formula	electron mobility (measured) [cm²/(V s)]
GaN (P63mc, film, 1.8e+17 carriers per cm³, wurtzite, n-type, 3 um epilayer on c-axis sapphire, GaN buffer, Hall, 300 K)	301
GaAs (1.7e+17 carriers per cm³, n-type, irradiated 12 h, annealed, Hall, 298 K)	4650